As measured, Th(NO3)4(H2O)5 is found to have a density of 2.787 g/cm³.